Laboratory data

Experiment gives Bi (523 K) a thermal conductivity of 7.53 W/(m K).
Experiment gives SiO2 (amorphous, 1173 K) a thermal conductivity of 2.57 W/(m K).
Experiments find that UN (fcc) has a thermal conductivity of 15.5 W/(m K).
Experiment gives Ni (99.9% pure, 473 K) a thermal conductivity of 72.7 W/(m K).
Experiment gives Ni (99.87% pure, 1073 K) a thermal conductivity of 71.1 W/(m K).
Experiment gives SiO2 (1473 K) a thermal conductivity of 2.1 W/(m K).
Experiment gives C (polycrystal, graphite, 298 K) a thermal conductivity of 108 W/(m K).
Experiment gives Te2Br4I4 (possibly lowered by lattice defects, 298 K) a thermal conductivity of 0.2 W/(m K).
Experiment gives ZrC (Fm-3m, cubic, NaCl-type) a thermal conductivity of 19 W/(m K).
Experiment gives Ti (773 K) a thermal conductivity of 15.2 W/(m K).
Experiment gives LiH (98% pure, in hydrogen, 473 K) a thermal conductivity of 7.4 W/(m K).
Experiments find that Pu (polycrystal, 300 K) has a thermal conductivity of 5.2 W/(m K).